Measured properties

SiC (773 K) was studied experimentally, and its thermal conductivity equals 67 W/(m K).
SiO2 (quartz, in the basal plane, 422 K) was studied experimentally, and its thermal conductivity equals 4.2 W/(m K).
As measured, Ca3Co4O9 (polycrystal, 773 K) is found to have a thermal conductivity of 1.3 W/(m K).
B (173 K) was studied experimentally, and its thermal conductivity equals 92 W/(m K).
Al6Si2O13 (ceramic, mullite, corrected to zero porosity, 673 K) was studied experimentally, and its thermal conductivity equals 4.7 W/(m K).
MgAl2O4 (Fd-3m, spinel, 373 K) was studied experimentally, and its thermal conductivity equals 13 W/(m K).
MgO (ceramic, dense, fine-grained, typical value, 773 K) was studied experimentally, and its thermal conductivity equals 16 W/(m K).
As measured, CaF2 (200 K) is found to have a thermal conductivity of 15 W/(m K).
As measured, Cu is found to have a thermal conductivity of 389 W/(m K).
Al2O3 (indicative value, 298 K) was studied experimentally, and its thermal conductivity equals 20 W/(m K).
Ag (373 K) was studied experimentally, and its thermal conductivity equals 412 W/(m K).
Si3N4 (ceramic, grain-oriented tape-cast, perpendicular to casting direction) was studied experimentally, and its thermal conductivity equals 50 W/(m K).